Laboratory data

Ni0.66Co0.34 (film, electrodeposited from sulfate solution, 293 K) by measurement -> resistivity 13 μΩ cm
Ca70Al29.6Au0.4 (amorphous, metallic glass) by measurement -> resistivity 280 μΩ cm
Cu3Au (disordered, phonon part only, 298 K) by measurement -> resistivity 1.8 μΩ cm
TiB2 (P6/mmm, AlB2 type, at liquid air temperature) by measurement -> resistivity 3.7 μΩ cm
Pb (473 K) by measurement -> resistivity 36 μΩ cm
HfC (cubic) by measurement -> resistivity 45 μΩ cm
W (373 K) by measurement -> resistivity 7.2 μΩ cm
Mn2B (293 K) by measurement -> resistivity 40 μΩ cm
Ag2F (conductivity, along metallic layers, in the basal plane, 295 K) by measurement -> resistivity 91 μΩ cm
Ti (P63/mmc, α, hexagonal close-packed, in the basal plane, 298 K) by measurement -> resistivity 45 μΩ cm
Cu (electrolytic tough pitch C11000, annealed, 298 K) by measurement -> resistivity 1.7 μΩ cm
TiB2 (39 and 59 deg to growth axis, 298 K) by measurement -> resistivity 6.6 μΩ cm